compound, source, saturation moment per atom [μB]
"RuEu1.5Ce0.5Sr2Cu2O10 (film, c-oriented epitaxial film on SrTiO3, field in plane (easy), in the basal plane, 5 K)", lab-measured, 0.176
"Y3Fe4.60Si0.40O12 (Ia-3d, garnet, extrapolated to infinite field and 0 K, 0 K)", lab-measured, 0.16
"YFe11Ti (I4/mmm, ThMn12 type, 4.2 K)", lab-measured, 1.46
"ThCu3Mn4O12 (Im-3, powder, perovskite-like)", lab-measured, 0.47